Laboratory data

- SiC (ceramic, sintered, 773 K): shear modulus (experimental) 174 GPa